Experimental results

Researchers measured InSb (for Zn, 663 to 785 K) and found that its activation energy of diffusion is 0.86 eV. When Cu (for Cu) is measured, the activation energy of diffusion is 1.98 eV. When TiH0.08 (α, approximate, hydrogen solid solution, for H) is measured, the activation energy of diffusion is 0.56 eV. When Na (effective single-mechanism value, for Na) is measured, the activation energy of diffusion is 0.44 eV. Researchers measured Si (neutral vacancy component, for Sb) and found that its activation energy of diffusion is 3.65 eV. When Nb (bcc, dilute solution, for C) is measured, the activation energy of diffusion is 1.431 eV. Researchers measured Ge (for Cu) and found that its activation energy of diffusion is 0.18 eV. When Si (intrinsic doping conditions, for Sb) is measured, the activation energy of diffusion is 3.88 eV. Researchers measured Pd (dilute hydrogen isotope in solid Pd, for H, 195 to 773 K) and found that its activation energy of diffusion is 0.2498 eV. Researchers measured NaCl (intrinsic region, for Na, 879 to 994 K) and found that its activation energy of diffusion is 1.975 eV. Researchers measured Si (interstitial contribution to self-diffusion (D_I C_I* product), for Si) and found that its activation energy of diffusion is 4.68 eV. When SiO2 (amorphous, film, phosphosilicate source, N2 ambient, for P) is measured, the activation energy of diffusion is 4.03 eV. Researchers measured Ti (P63/mmc, α, for C, 973 to 1153 K) and found that its activation energy of diffusion is 1.8863 eV. Researchers measured Pb (Fm-3m, fcc, for Pb, 473 to 596 K) and found that its activation energy of diffusion is 1.11 eV. Researchers measured CaSiO3 (α, for Ca) and found that its activation energy of diffusion is 4.8 eV. When Cu (for Al) is measured, the activation energy of diffusion is 1.7154 eV.